Measured properties

compound & method & Néel temperature [K] \\
\hline
MnSe & experiment & 135 \\
NiCl2(H2O)6 (monoclinic) & experiment & 5.34 \\
Pb2Sr2PrCu3O8 (Pr sublattice ordering, for Pr) & experiment & 7 \\
KFeCl3 & experiment & 18.5 \\
NaNiO2 (monoclinic) & experiment & 20 \\
TbNiAl (two of three Tb sites order; second transition at 23 K) & experiment & 47 \\
Gd2O2SO4 (powder) & experiment & 4.51 \\
Tb (hexagonal, helical to paramagnetic) & experiment & 230 \\
UPdSn (P63mc, GaGeLi type) & experiment & 40 \\
FeO (Fm-3m, NaCl type) & experiment & 200 \\
FeF2 & experiment & 78 \\
KMnF4(H2O) (canted antiferromagnet, weak ferromagnetism) & experiment & 8.45 \\